[measured] Bi (298.15 K): standard entropy = 13.5 cal/(mol K)
[measured] PbSiO3 (298 K): standard entropy = 26.3 cal/(mol K)
[measured] Bi (298.15 K): standard entropy = 13.5 cal/(mol K)
[measured] Mo2S3 (298 K): standard entropy = 28 cal/(mol K)
[measured] OsS2 (298 K): standard entropy = 13 cal/(mol K)
[measured] Fe4N (α, 298 K): standard entropy = 37.2 cal/(mol K)
[measured] UN (Fm-3m, NaCl type, 298 K): standard entropy = 14.87 cal/(mol K)
[measured] Nd2O3: standard entropy = 36.9 cal/(mol K)
[measured] MgCe (CsCl type, 298 K): standard entropy = 25.25 cal/(mol K)
[measured] C (diamond, 298 K): standard entropy = 0.568 cal/(mol K)
[measured] Mo2S3 (298 K): standard entropy = 28.5 cal/(mol K)
[measured] Mn2SiO4 (298 K): standard entropy = 36.9 cal/(mol K)
[measured] MnF2 (298.15 K): standard entropy = 22.05 cal/(mol K)
[measured] LaCl3 (298.15 K): standard entropy = 32.88 cal/(mol K)
[measured] FeTe0.9 (298 K): standard entropy = 19.15 cal/(mol K)
[measured] (H3PO4)2(H2O) (298.16 K): standard entropy = 61.73 cal/(mol K)